According to lab measurements, Mg3Si2O5(OH)4 (serpentine) has a density of 2.5 g/cm³. According to lab measurements, Ru2B5 (hexagonal, theoretical density from lattice) has a density of 9.2 g/cm³. In the laboratory, Au (initial density of shock-test sample) shows a density of 19 g/cm³. In the laboratory, MnAl2Si2O6(OH)4 (carpholite, listed as specific gravity) shows a density of 2.9 g/cm³. According to lab measurements, CaZnSiO4(H2O) (Cc, clinohedrite) has a density of 3.3 g/cm³. According to lab measurements, Se (amorphous, specially pure, quenched) has a density of 4.3 g/cm³. In the laboratory, Li2SiO3 (orthorhombic) shows a density of 2.5 g/cm³. According to lab measurements, U (β, tetragonal, phase stable at 668-775 C) has a density of 18 g/cm³. In the laboratory, Na4Mn(PO4)2 (293 K) shows a density of 2.7 g/cm³. In the laboratory, Sc5Si3 (P63/mcm, Mn5Si3 type) shows a density of 3.3 g/cm³. According to lab measurements, CoCl2(H2O)6 (288 to 298 K) has a density of 1.9 g/cm³. In the laboratory, PbSeO3 (monoclinic, 298 K) shows a density of 7 g/cm³. In the laboratory, GaSb (300 K) shows a density of 5.6 g/cm³. In the laboratory, MnSiO3 shows a density of 3.7 g/cm³. In the laboratory, Lu3Al5O12 (Ia-3d, garnet) shows a density of 6.8 g/cm³. According to lab measurements, Na2ZrO3 (hexagonal) has a density of 4 g/cm³. According to lab measurements, PbFCl (matlockite) has a density of 7.2 g/cm³. In the laboratory, (MgCO3)3Mg(OH)2(H2O)3 (hydromagnesite, orthorhombic) shows a density of 2.2 g/cm³. In the laboratory, CuInGeS4 (tetragonal, calculated from X-ray cell) shows a density of 4.1 g/cm³. In the laboratory, Nb2Al shows a density of 6.9 g/cm³. In the laboratory, Au (293 K) shows a density of 19 g/cm³. In the laboratory, BaSn0.65Pb2.35 (R-3m, BaPb3 type, X-ray density) shows a density of 9 g/cm³. According to lab measurements, MgAg (298 K) has a density of 6 g/cm³. In the laboratory, AgCl (Fm-3m, cerargyrite) shows a density of 5.6 g/cm³. In the laboratory, (NH4)3PO4(H2O)3 (P21/c, monoclinic) shows a density of 1.5 g/cm³. According to lab measurements, La(BO2)3 (C2/c, monoclinic) has a density of 4.2 g/cm³. In the laboratory, AlN (powder, powder with about 2% impurities) shows a density of 3.2 g/cm³. In the laboratory, NaCl (Fm-3m, halite, specific gravity relative to water) shows a density of 2.2 g/cm³. According to lab measurements, Yb2O3 (body-centred cubic) has a density of 9.2 g/cm³. In the laboratory, Yb2(SO4)3(H2O)8 shows a density of 3.3 g/cm³. According to lab measurements, Nb5Sb4 has a density of 8.2 g/cm³. According to lab measurements, YbSi2 has a density of 7.5 g/cm³.